Values from experiment

compound	bulk modulus (lab-measured) [GPa]
Li	13.2
Cu (Fm-3m, fcc)	140
AlN (P63mc, wurtzite, derived from measured elastic constants)	210
Ca5(PO4)3OH (hydroxyapatite)	83.9
SiO2 (P42/mnm, stishovite, 298 K)	312.68
LiCl (Fm-3m, NaCl structure, adiabatic, 298 K)	29.7
Y (hexagonal, Reuss value from single-crystal elastic constants, 400 K)	41
Ir (Fm-3m, powder, fcc, 298 K)	360
MgSiO3 (orthorhombic perovskite, adiabatic, isotropic average, 298 K)	246.4
Mg (298 K)	34.1
Cu (220 K)	138.8
SrSe (Fm-3m, NaCl type, mean cation polyhedral modulus, equals crystal's by symmetry)	43